Experiments find that RuSr2YCu2O8 (P4/mbm, oxygen-deficient) has a superconducting temperature of 39 K. Experiments find that Tl2Ba2CuO6 (Tl-2201, tetragonal, approximate value) has a superconducting temperature of 80 K. Experiments find that TlSr2Ca0.5Y0.5Cu2O7 (P4/mmm, highest Tc) has a superconducting temperature of 90 K. Experiments find that Be0.957Re0.043 has a superconducting temperature of 9.62 K. Experiment gives NbB2 (P6/mmm, AlB2 type) a superconducting temperature of 0.62 K. Experiment gives Nb3Ga (annealed) a superconducting temperature of 16.1 K. Experiments find that V3Ga0.5Sn0.5 (Pm-3n, beta-W, approximate) has a superconducting temperature of 6 K. Experiments find that Pd0.7Ag0.3H0.8 (optimum H content) has a superconducting temperature of 15.6 K. Experiments find that Ti0.4V0.5Zr0.1 has a superconducting temperature of 5.5 K. Experiments find that Y0.7Ca0.3Ba2Cu3O6.25 (polycrystal) has a superconducting temperature of 43 K. Experiment gives Ta (bcc) a superconducting temperature of 4.47 K. Experiment gives Nb0.9Zr0.1 (arc-melted, homogenized, annealed) a superconducting temperature of 10.9 K. Experiment gives Nb0.9992Ga0.0008 (polycrystal, Nb-base solid solution, drawn wire, 0.06 wt.% Ga) a superconducting temperature of 9.4 K. Experiment gives Al (pure bulk) a superconducting temperature of 1.175 K. Experiments find that YbAlB4 (β) has a superconducting temperature of 0.08 K. Experiment gives HgBa2Ca2Cu3O8 (oxygen content 8+delta) a superconducting temperature of 133.5 K. Experiment gives PdTl2 (I4/mcm, C16) a superconducting temperature of 1.32 K. Experiment gives YBa2(Cu0.98Ni0.02)4O8 (ceramic, 124 phase, resistive onset, nominal composition) a superconducting temperature of 69.5 K. Experiments find that CuS2 (Pa-3, pyrite, synthesized under high pressure) has a superconducting temperature of 1.5 K. Experiments find that BaPb0.7Bi0.3O3 (film, single-crystal film on (100) SrTiO3) has a superconducting temperature of 10.5 K. Experiment gives Pb2Sr2La0.5Ca0.5Cu3O8 (approximate maximum value) a superconducting temperature of 70 K. Experiment gives Ta (zero field) a superconducting temperature of 4.38 K. Experiment gives Tl2Ba2CaCu2O8 (film, Tl-2212, on LaAlO3, thalliated at 730 C) a superconducting temperature of 98.5 K. Experiment gives LaGe2 (orthorhombic, distorted) a superconducting temperature of 2.2 K.